Experimental results

Experiment gives Ge (273.2 K) a thermal conductivity of 0.667 W/(cm K).
Experiments find that AlSb (F-43m, zinc blende) has a thermal conductivity of 0.54 W/(cm K).
Experiments find that NbC (NaCl type) has a thermal conductivity of 0.14 W/(cm K).
Experiments find that ThO2 (ceramic, fluorite, 298 K) has a thermal conductivity of 0.123 W/(cm K).
Experiments find that InP (F-43m, zincblende, n-type, 7e15 to 2e17 cm-3 at 300 K, macrocrystalline, 800 K) has a thermal conductivity of 0.17 W/(cm K).
Experiment gives Ag a thermal conductivity of 4.25 W/(cm K).
Experiments find that Ca0.19Ba0.81TiO3 (specimen density 5.28 g/cm3, 373.2 K) has a thermal conductivity of 0.0315 W/(cm K).
Experiments find that GaAs (zincblende) has a thermal conductivity of 0.45 W/(cm K).
Experiments find that Mo (bcc, 298 K) has a thermal conductivity of 1.43 W/(cm K).
Experiment gives Ti (purity at least 99.9%, 1000 K) a thermal conductivity of 0.207 W/(cm K).
Experiments find that C (Fd-3m, diamond, type IIa, typical, 293 K) has a thermal conductivity of 26 W/(cm K).
Experiments find that ZnS (F-43m, sphalerite, high-purity crystal, 300 K) has a thermal conductivity of 0.27 W/(cm K).
Experiments find that BeO (sample density 2.86 g/cm3) has a thermal conductivity of 2.09 W/(cm K).
Experiment gives C (polycrystal, graphite, 1273 K) a thermal conductivity of 0.62 W/(cm K).
Experiment gives LaS (Fm-3m, ceramic, NaCl type, pressed and sintered, 84 K) a thermal conductivity of 0.205 W/(cm K).
Experiments find that Sn (I41/amd, β (white tin, tetragonal), 273 K) has a thermal conductivity of 0.63 W/(cm K).